LiF (approximate, at or below 40 K) | experimental | Debye temperature 730 K
Se (monoclinic, low-temperature limit, approximate, calorimetric) | experimental | Debye temperature 128 K
Pt (from low-temperature T^3 heat capacity, calorimetric) | experimental | Debye temperature 221 K
LiCl (Fm-3m, NaCl structure, from Debye-Waller factors, diffraction, 298 K) | experimental | Debye temperature 352 K
Ba2FeReO6 (polycrystal, cubic double perovskite, calorimetric) | experimental | Debye temperature 354 K
EuS | experimental | Debye temperature 230 K
Pb (calorimetric, 14 to 573 K) | experimental | Debye temperature 88 K
Au (fitted to entropy at T, calorimetric, 200 K) | experimental | Debye temperature 171 K
In (face-centered tetragonal, 298 K) | experimental | Debye temperature 129 K
Ag2O | experimental | Debye temperature 90 K
Ce0.1Co4Sb12 (filled skutterudite, nominal filling, 4.7% void occupancy found, calorimetric) | experimental | Debye temperature 283 K
TiO2 (P42/mnm, rutile, average from high-temperature heat capacity, calorimetric, 350 to 700 K) | experimental | Debye temperature 752 K